Measured properties

Q: What work function has been measured for Zn?
A: 3.96 eV.

Task: give the experimental result for HfB2 (extrapolated to 0 K from linear high-temperature dependence).
Answer: work function 3.54 eV

Task: give the experimental result for Tl.
Answer: work function 4.05 eV

Q: What work function has been measured for Ce (value at 0 K)?
A: 2.8 eV.

Task: give the experimental result for Mo (polycrystal, from I- surface ionization slope, high temperature).
Answer: work function 4.29 eV

Q: What work function has been measured for Ni (Richardson plot value with fitted A, 1400 to 1500 K)?
A: 5.02 eV.

Q: What work function has been measured for AgI?
A: 3.96 eV.

Q: What work function has been measured for MoO2 (film, polycrystalline)?
A: 5.9 eV.

Task: give the experimental result for W.
Answer: work function 4.63 eV

Task: give the experimental result for Ba (Im-3m, bcc (A2)).
Answer: work function 2.29 eV

Task: give the experimental result for W ((115) face).
Answer: work function 4.35 eV

Q: What work function has been measured for Ca?
A: 3 eV.

Q: What work function has been measured for Pt?
A: 5.59 eV.

Q: What work function has been measured for Ca12Al14O32 (C12A7:e- electride, intrinsic value, approximate)?
A: 2.4 eV.

Task: give the experimental result for Cu (solid).
Answer: work function 4.4 eV

Task: give the experimental result for NbAl3.
Answer: work function 3.42 eV

Q: What work function has been measured for Ru (film, metallic Ru islands on electrode)?
A: 4.6 eV.

Task: give the experimental result for TiO2 (activated, 1750 to 2000 K).
Answer: work function 3.87 eV

Task: give the experimental result for CoS (powder).
Answer: work function 4.21 eV

Task: give the experimental result for W ((223) face).
Answer: work function 4.7 eV

Task: give the experimental result for InSb (film, n-type, 1e15 cm-3).
Answer: work function 4.42 eV

Q: What work function has been measured for HfC?
A: 4 eV.

Q: What work function has been measured for Zr (apparent Richardson value, uncorrected for temperature dependence)?
A: 4.12 eV.

Q: What work function has been measured for Pt (Richardson plot)?
A: 5.32 eV.